Values from experiment

HoIr4B4 (CeCo4B4 type) by measurement -> superconducting temperature 2 K
YBa2Cu3O6.45 (Pmmm, orthorhombic) by measurement -> superconducting temperature 56 K
Rh by measurement -> superconducting temperature 0.00033 K
Ti0.2V0.8 (bcc) by measurement -> superconducting temperature 7.8 K
Zn (P63/mmc, A3) by measurement -> superconducting temperature 0.852 K
UBe13 (face-centred cubic) by measurement -> superconducting temperature 0.9 K
Bi0.26Tl0.74 (L1_2, probably ordered) by measurement -> superconducting temperature 4.15 K
HgBa2Ca4Cu5O13 (tetragonal, maximum reported Tc) by measurement -> superconducting temperature 110 K
Tl0.5Bi0.5Ca0.8Y0.2Sr2Cu2O7 (nominal composition) by measurement -> superconducting temperature 102 K
LaAl2 (Fd-3m, C15) by measurement -> superconducting temperature 3.2 K
HgBa2Ca2Cu3O8 (Hg-1223, nominal formula) by measurement -> superconducting temperature 135 K
YBa2Cu3O7 (nominally fully oxygenated) by measurement -> superconducting temperature 93 K
Bi2Sr2Ca2Cu3O10 (film, approximate, as-grown RF-sputtered film) by measurement -> superconducting temperature 102 K
Zr (hexagonal) by measurement -> superconducting temperature 0.61 K
DyBa2Cu3O6.98 (Pmmm, orthorhombic) by measurement -> superconducting temperature 92 K
YBa1.3Sr0.7Cu3O6.948 by measurement -> superconducting temperature 83.4 K